{"formula": "Na0.9945K0.0055 (polycrystal, for Na, 323 K)", "source": "experimental", "diffusion coefficient [cm²/s]": 2.61e-08}
{"formula": "Fe (Im-3m, α (bcc), <10 wt% W, for W, 1673 K)", "source": "experimental", "diffusion coefficient [cm²/s]": 3e-09}
{"formula": "Fe0.9O (polycrystal, for Fe, 1073 K)", "source": "experimental", "diffusion coefficient [cm²/s]": 1e-07}
{"formula": "Al (for Cu, 773 K)", "source": "experimental", "diffusion coefficient [cm²/s]": 4.8e-10}
{"formula": "Co0.103Ni0.314Fe0.583 (fcc, main ternary interdiffusion coefficient, Fe solvent-fixed frame, for Co, 1588 K)", "source": "experimental", "diffusion coefficient [cm²/s]": 4e-10}
{"formula": "Ge (for Cu, 1048 K)", "source": "experimental", "diffusion coefficient [cm²/s]": 4e-05}
{"formula": "NiOOH (for H, 298 K)", "source": "experimental", "diffusion coefficient [cm²/s]": 5e-11}
{"formula": "Pb (2 at% Mg, for Mg, 493 K)", "source": "experimental", "diffusion coefficient [cm²/s]": 1.2e-10}